Values from experiment

U (β, for U, 973 to 1028 K) | measured | activation energy of diffusion 1.8213 eV